Laboratory data

HgTe (F-43m, sphalerite (B3), to B9 (HgS type), 298 K) was studied experimentally, and its transition pressure equals 1.6 GPa.

As measured, NaCl (Fm-3m, B1) is found to have a transition pressure of 29 GPa.